Laboratory data

formula & method & formation enthalpy [kJ/mol] \\
\hline
HfCl4 (298 K) & experiment & -991.9 \\
UB4 (tetragonal, 298 K) & experiment & -245.6 \\